Laboratory data

## GaP (F-43m, zincblende, 300 K)
Experimental results
unit cell: a = 5.447 Å

## RbMnF3 (Pm-3m, cubic perovskite)
Experimental results
unit cell: a = 4.25 Å

## ThTe (Pm-3m, CsCl type)
Experimental results
unit cell: a = 3.828 Å

## La3Ni13B2 (P6/mmm, 298 K)
Experimental results
unit cell: a = 5.094 Å

## Pb0.93La0.07Zr0.56985Ti0.41265O3 (ceramic, tetragonal perovskite)
Experimental results
unit cell: c = 4.086 Å

## Al30Mg40Zn30 (1/1-1/1-1/1 cubic approximant (RT-type))
Experimental results
unit cell: a = 14.355 Å

## BaNa2Al4Si4O16 (banalsite)
Experimental results
unit cell: a = 8.496 Å, b = 9.983 Å, c = 16.755 Å

## Pb2Sb2S5 (orthorhombic)
Experimental results
unit cell: c = 4.04 Å

## LaF3 (P63/mcm)
Experimental results
unit cell: c = 7.354 Å

## Cs2MnCl4 (I4/mmm, powder, α, K2NiF4 type)
Experimental results
unit cell: a = 5.15 Å

## Cu2GeTe3 (tetragonal)
Experimental results
unit cell: a = 5.958 Å, c = 5.935 Å

## NpAs2 (P4/nmm, ZrSiS type)
Experimental results
unit cell: a = 3.962 Å, c = 8.115 Å

## ZrC0.55 (Fm-3m, NaCl type)
Experimental results
unit cell: a = 4.691 Å

## ZnGeP2
Experimental results
unit cell: c = 10.722 Å

## K3(NH3)C60 (orthorhombic)
Experimental results
unit cell: a = 14.97 Å, b = 14.895 Å, c = 13.687 Å

## Al (pure aluminum)
Experimental results
unit cell: a = 4.05 Å

## La0.67Ca0.33MnO3 (pseudocubic perovskite cell, bulk)
Experimental results
unit cell: a = 3.867 Å

## K6Na3Al9Si27O72(H2O)21 (P6/mmm, Linde type L (LTL))
Experimental results
unit cell: a = 18.4 Å, c = 7.52 Å

## Na2Fe(SO4)2(OH)(H2O) (metasideronatrite)
Experimental results
unit cell: a = 7.36 Å, c = 7.08 Å

## Lu
Experimental results
unit cell: a = 3.505 Å, c = 5.549 Å

## CsGdP2O7
Experimental results
unit cell: a = 7.92 Å, b = 11.072 Å, c = 8.824 Å

## K2Zn(CN)4 (Fd-3m, spinel)
Experimental results
unit cell: a = 12.5 Å

## Rb2Fe2(SO4)3 (P213, langbeinite)
Experimental results
unit cell: a = 10.098 Å

## Co3O4 (Fd-3m, spinel)
Experimental results
unit cell: a = 8.08 Å